Reported measurements

composition, source, formation enthalpy [kJ/mol]
Ta2O5 (298 K), measured, -2050
NbBe2 (298.15 K), measured, -61
"MgO (Fm-3m, periclase, 298 K)", measured, -601
PbO2, measured, -268
TlCl3 (YCl3 type), measured, -315
NaHS (298.15 K), measured, -239
Ca3MgSi2O8 (298 K), measured, -4560
CdS (ZnS type), measured, -162
Hg(CN)2, measured, 264
Pd2Si (298 K), measured, -240
V2O5 (298 K), measured, -1560
LuI3 (298 K), measured, -548